Laboratory data

SeO2 | measured | unit cell a = 8.37 Å, c = 5.062 Å
GdFe2Ge2 (I4/mmm, powder, ThCr2Si2 type) | measured | unit cell a = 3.989 Å
Pd2Al (Rh2Ge type) | measured | unit cell a = 7.761 Å, b = 5.415 Å, c = 4.057 Å
ErMn2 (P63/mmc, MgZn2 type (C14)) | measured | unit cell a = 5.274 Å, c = 8.626 Å
K3UF7 (I41/a, tetragonal, slowly cooled from melt) | measured | unit cell a = 9.22 Å, c = 18.34 Å
Tl (Im-3m, β, bcc (A2), phase stable above 231 C) | measured | unit cell a = 3.882 Å
HoRh4B4 (P42/nmc, CeCo4B4 type) | measured | unit cell a = 5.293 Å, c = 7.379 Å
B4C (rhombohedral) | measured | unit cell a = 5.599 Å
In3Mo15Se19 (hexagonal In3Mo15Se19 type) | measured | unit cell a = 9.8 Å, c = 19.43 Å
CaS (Fm-3m, powder, NaCl type, 299 K) | measured | unit cell a = 5.695 Å
Ti2CH (approximate formula) | measured | unit cell c = 5.04 Å
Tm5Ir4Ge10 (P4/mbm, Sc5Co4Si10 type) | measured | unit cell a = 12.846 Å, c = 4.267 Å
BaB6 (Pm-3m, D2_1) | measured | unit cell a = 4.262 Å
Sr0.5Ca0.5CuO2 (film, tetragonal, 25 nm epitaxial film on SrTiO3(001)) | measured | unit cell c = 3.32 Å
CaMnO3 (monoclinic perovskite, monoclinic cell) | measured | unit cell a = 7.481 Å, b = 7.449 Å, c = 7.481 Å
Bi0.5Na0.5TiO3 (ceramic, perovskite, rhombohedral, pseudocubic cell, 298 K) | measured | unit cell a = 3.868 Å
Ni2Si (Θ (hexagonal)) | measured | unit cell a = 3.805 Å
AuCu (P4/mmm, AuCu I, L1_0, 623 K) | measured | unit cell a = 3.951 Å, c = 3.68 Å
Yb5In2Sb6 (orthorhombic) | measured | unit cell a = 7.395 Å
AgFe3(SO4)2(OH)6 (argentojarosite, synthetic) | measured | unit cell c = 16.58 Å
Dy6Mn23 (Fm-3m, Th6Mn23 type) | measured | unit cell a = 12.439 Å
Na (P63/mmc, α, hexagonal) | measured | unit cell a = 3.767 Å, c = 6.154 Å
LiGeBO4 (I-4) | measured | unit cell a = 4.501 Å, c = 6.898 Å
Pu (gamma, face-centered orthorhombic, 508 K) | measured | unit cell a = 3.159 Å, b = 5.768 Å, c = 10.162 Å